Values from experiment

| composition | unit cell, experimental |
|---|---|
| In2Te3 (F-43m, zincblende) | a = 6.14 Å |
| Cu3Sb (P63/mmc, hcp) | a = 2.766 Å, c = 4.348 Å |
| Ba(VOPO4)2(H2O)4 (P4/nmm, bariosincosite) | a = 9.031 Å, c = 12.755 Å |
| AgCd (ζ, hP2) | a = 2.99 Å |
| Ni2MnGe (tetragonal, 298 K) | a = 5.65 Å, c = 5.96 Å |
| Ba(Gd0.5Ta0.5)O3 (tetragonal perovskite) | a = 8.487 Å, c = 8.513 Å |
| K2NbO3F (tetragonal) | a = 3.956 Å, c = 13.67 Å |
| Pr (α, hexagonal) | a = 3.672 Å, c = 11.833 Å |